Values from experiment

Task: give the experimental result for Li (isothermal).
Answer: bulk modulus 11.6 GPa

Task: give the experimental result for Ni (isothermal).
Answer: bulk modulus 183 GPa

Q: What bulk modulus has been measured for Al2O3 (R-3c, corundum, isothermal)?
A: 254.4 GPa.

Task: give the experimental result for Mg2SiO4 (Pnma, forsterite (olivine), isothermal, K' = 4.3, to 14.9 GPa, 300 K).
Answer: bulk modulus 123 GPa

Q: What bulk modulus has been measured for Kr (solid, 100 K)?
A: 1.73 GPa.

Task: give the experimental result for ZnO (P63mc, wurtzite).
Answer: bulk modulus 142.4 GPa

Task: give the experimental result for Pb (cubic, 240 K).
Answer: bulk modulus 45.6 GPa

Q: What bulk modulus has been measured for Ge (cubic, from single-crystal elastic constants, 273 K)?
A: 75.4 GPa.

Task: give the experimental result for Pt.
Answer: bulk modulus 270 GPa

Task: give the experimental result for KCl (Fm-3m, NaCl structure, adiabatic).
Answer: bulk modulus 17.89 GPa

Task: give the experimental result for Ag (isothermal, corrected from adiabatic, 630.7 K).
Answer: bulk modulus 96.05 GPa

Task: give the experimental result for KBr.
Answer: bulk modulus 14.8 GPa

Task: give the experimental result for Co (hcp, 298 K).
Answer: bulk modulus 191 GPa

Task: give the experimental result for K (isothermal).
Answer: bulk modulus 3.1 GPa

Q: What bulk modulus has been measured for Na0.95Ba0.05Nb0.95Ti0.05O3 (powder, isothermal, Birch-Murnaghan fit)?
A: 164.5 GPa.

Task: give the experimental result for Al (representative value).
Answer: bulk modulus 70 GPa

Task: give the experimental result for NaI (Fm-3m, rock salt, from stiffness constants).
Answer: bulk modulus 16.12 GPa

Q: What bulk modulus has been measured for Al (approximate value)?
A: 70 GPa.

Task: give the experimental result for Cr (cubic, 298 K).
Answer: bulk modulus 161.87 GPa

Q: What bulk modulus has been measured for GaSb?
A: 56.43 GPa.

Task: give the experimental result for NaCl (Fm-3m, B1 (NaCl type), 302.65 K).
Answer: bulk modulus 23.77 GPa

Q: What bulk modulus has been measured for AgCl (isothermal)?
A: 41.7 GPa.

Q: What bulk modulus has been measured for BAs (F-43m, zincblende)?
A: 148 GPa.

Task: give the experimental result for NiF2 (adiabatic).
Answer: bulk modulus 120.7 GPa